Experimental results

[measured] Bi2CaNaNb3O12 (Aurivillius n=3): unit cell = a = 5.484 Å, b = 5.458 Å, c = 32.731 Å
[measured] Cs2NaBi(NO2)6: unit cell = a = 11.17 Å
[measured] NiTiGe (NiTiSi type, 293 K): unit cell = a = 6.244 Å, b = 3.747 Å, c = 7.147 Å
[measured] Cu0.5Al2.5S4 (Fd-3m, spinel): unit cell = a = 9.856 Å
[measured] CuRhO2 (R-3m, CsCl2I type): unit cell = a = 3.075 Å, c = 17.165 Å
[measured] Y(OH)3 (P63/m, Y(OH)3 type): unit cell = a = 6.24 Å, c = 3.53 Å
[measured] MgAl2(PO4)2(OH)2 (lazulite): unit cell = a = 7.228 Å, b = 7.278 Å, c = 7.144 Å
[measured] Cu16Fe4.3Zn1.7Sn4S24 (stannoidite): unit cell = a = 10.767 Å, b = 5.411 Å, c = 16.118 Å
[measured] CaFe0.9Co0.1AsF (P4/nmm, ZrCuSiAs structure): unit cell = a = 3.88 Å, c = 8.552 Å
[measured] SbCl5 (P63/mmc, hexagonal): unit cell = a = 7.49 Å, c = 8.01 Å
[measured] Ti3Sb (Pm-3n, A15): unit cell = a = 5.22 Å
[measured] WB (tetragonal): unit cell = a = 3.11 Å, c = 16.92 Å
[measured] Sr (γ, cI2): unit cell = a = 4.85 Å
[measured] Tl2BaFe(NO2)6 (J2_1 or related): unit cell = a = 10.57 Å
[measured] Ti (Im-3m, β, bcc, high-temperature phase): unit cell = a = 3.306 Å
[measured] Zn3(AsO4)2(H2O)8 (koettigite): unit cell = b = 13.34 Å